composition, source, bond length [Å]
"Ti5O9 (P-1, triclinic, mean of Ti(5) octahedron, for Ti-O, 298 K)", measured, 2.003
"AgTlSe2 (film, hP24, for Tl-Se)", measured, 3.11
"CdBr2 (CdCl2 type, for Cd-Br)", measured, 2.84
"Zn2SnO4 (spinel, for Sn-O)", measured, 2.09
"Sb (R-3m, As type, for Sb-Sb)", measured, 2.9
"Na1.7Ti6O11 (P42/mnm, shortest, Ti(2)-O(1), for Ti-O)", measured, 1.926
"Cs2Te4O12 (R-3m, Te(2) site, four longer bonds, for Te-O)", measured, 1.941
Be(NH2)2 (for Be-N), measured, 1.746
BaTeO3(H2O) (for Te-O), measured, 1.85
P4N4Cl8 (for P-Cl), measured, 2
"Sm3Fe5O12 (Ia-3d, garnet, octahedral site, for Fe-O)", measured, 2.039
"H2O (P42/nmc, ice VI, high-pressure phase held at 1 atm, for O-O, 98 K)", measured, 2.81
AsI3 (for As-I), measured, 2.56
"Cs2LiCr(CN)6 (P4/mnc, powder, tetragonal, shorter of two distances, for Cr-C)", measured, 1.99
"UB4 (P4/mbm, UB4 type, for U-U)", measured, 3.65
"Ag3SCN(NO3)2 (P-1, shortest Ag-O distance, error about 0.1 A, for Ag-O)", measured, 2.25
"Mn0.98CoGe (Pnma, TiNiSi type, for Mn-Ge, 296 K)", measured, 2.617
"Mn2NiGa (F-43m, cubic parent phase, Hg2CuTi type, for Mn-Mn)", measured, 2.5579
"Pb2Cl2CO3 (P4/mbm, phosgenite, shortest, for Pb-Cl)", measured, 2.95
"Na4Zr2(SiO4)3 (R-3c, mean, for Si-O)", measured, 1.624
"Ca4Al2(OH)12SO4(H2O)6 (R-3, Ca-OH, three shortest, for Ca-O)", measured, 2.36
"Tl2O3 (mean of three different Tl-O distances, for Tl-O)", measured, 2.26
"KNaFeSi4O10 (P-1, phenaxite, shortest of several, for Na-O)", measured, 2.44
"PtI2 (four-coordinate metal, for Pt-I)", measured, 2.597